- SiO2 (α-tridymite (low tridymite)): density (experimental) 2.3 g/cm³
- ZnO (zincite, synthetic): density (experimental) 5.6 g/cm³
- FeSO4(H2O) (C2/c, szomolnokite, X-ray density from cell): density (experimental) 3.1 g/cm³
- Th(MoO4)2 (Pbca, β (orthorhombic, low-temperature)): density (experimental) 5 g/cm³
- BeO (P42/mnm, rutile, high-temperature form, above about 2050 C): density (experimental) 2.7 g/cm³
- TlBr0.42I0.58 (cubic, 289 K): density (experimental) 7.4 g/cm³
- SiO2 (quartz, citrine variety): density (experimental) 2.6 g/cm³
- Na0.4Ca0.6Al1.6Si2.4O8 (labradorite): density (experimental) 2.7 g/cm³